## Al (for Li)
Experimental results
diffusion prefactor D0: 4.5 cm²/s

## Fe (Im-3m, δ, for Fe, 1678 to 1788 K)
Experimental results
diffusion prefactor D0: 8.3 cm²/s

## Na2Si9O19 (amorphous, glass, self-diffusion, for Na, 573 to 773 K)
Experimental results
diffusion prefactor D0: 0.000794 cm²/s

## V0.015Zr0.985 (polycrystal, for V, 1166 to 1480 K)
Experimental results
diffusion prefactor D0: 1.5e-05 cm²/s

## Fe (α, for H)
Experimental results
diffusion prefactor D0: 0.002 cm²/s

## Si (substitutional carbon, for C)
Experimental results
diffusion prefactor D0: 1.9 cm²/s

## Ti0.917Fe0.083 (β, for Fe, 1273 to 1573 K)
Experimental results
diffusion prefactor D0: 3.6 cm²/s

## V (for O)
Experimental results
diffusion prefactor D0: 0.0025 cm²/s

## Fe (Im-3m, bcc, for N)
Experimental results
diffusion prefactor D0: 0.0049 cm²/s

## Cu (dilute tritium, for T)
Experimental results
diffusion prefactor D0: 0.0061 cm²/s

## Ta (polycrystal, for Ta, 1523 to 2493 K)
Experimental results
diffusion prefactor D0: 0.124 cm²/s

## Fe (austenite (fcc), for C)
Experimental results
diffusion prefactor D0: 0.2 cm²/s

## Ti (polycrystal, β, low-activation-energy term of two-exponential fit, for Ni, 1203 to 1923 K)
Experimental results
diffusion prefactor D0: 0.017 cm²/s

## Y (α, for Fe, 1290 to 1620 K)
Experimental results
diffusion prefactor D0: 0.04 cm²/s

## Zr (β, chemical diffusion, dilute solute, for C, 1173 to 1523 K)
Experimental results
diffusion prefactor D0: 0.0048 cm²/s

## Si (positive-vacancy component, scales with p/ni, for Tl)
Experimental results
diffusion prefactor D0: 351 cm²/s

## Hf (P63/mmc, α (hcp), second of two values listed, for Hf)
Experimental results
diffusion prefactor D0: 0.28 cm²/s

## U (γ, chemical diffusion, for Si, 1123 to 1323 K)
Experimental results
diffusion prefactor D0: 20 cm²/s

## U (polycrystal, γ, for Nb, 1063 to 1376 K)
Experimental results
diffusion prefactor D0: 0.0487 cm²/s

## Ag (infinite dilution, for Au)
Experimental results
diffusion prefactor D0: 0.26 cm²/s

## Fe0.913Cr0.087 (for Fe, 953 to 1093 K)
Experimental results
diffusion prefactor D0: 3.3 cm²/s

## Cu (interdiffusion, zero Ti limit, for Ti, 973 to 1283 K)
Experimental results
diffusion prefactor D0: 0.693 cm²/s

## Al (chemical diffusion, 0-0.5 at.% Si, for Si, 617 to 904 K)
Experimental results
diffusion prefactor D0: 0.346 cm²/s

## Co (polycrystal, for S, 1423 to 1523 K)
Experimental results
diffusion prefactor D0: 1.3 cm²/s